{"formula": "KAlSi3O8 (C2/m, high sanidine, 298 K)", "source": "experimental", "standard entropy [cal/(mol K)]": 55}
{"formula": "FeS (298 K)", "source": "experimental", "standard entropy [cal/(mol K)]": 14}
{"formula": "U5Ge3 (298 K)", "source": "experimental", "standard entropy [cal/(mol K)]": 90}
{"formula": "Ge (Fd-3m, diamond cubic, 298.15 K)", "source": "experimental", "standard entropy [cal/(mol K)]": 7.4}
{"formula": "CeO2 (298 K)", "source": "experimental", "standard entropy [cal/(mol K)]": 16}
{"formula": "Na2SO4 (thenardite, 298 K)", "source": "experimental", "standard entropy [cal/(mol K)]": 36}
{"formula": "ZnCl2 (298 K)", "source": "experimental", "standard entropy [cal/(mol K)]": 26}
{"formula": "Ta2O5 (β, 298 K)", "source": "experimental", "standard entropy [cal/(mol K)]": 34}
{"formula": "FeSi2 (β, 298 K)", "source": "experimental", "standard entropy [cal/(mol K)]": 13}
{"formula": "FeCl3 (R-3, BiI3 type, 298 K)", "source": "experimental", "standard entropy [cal/(mol K)]": 34}
{"formula": "Al6BeO10 (298 K)", "source": "experimental", "standard entropy [cal/(mol K)]": 42}
{"formula": "KBrO3", "source": "experimental", "standard entropy [cal/(mol K)]": 36}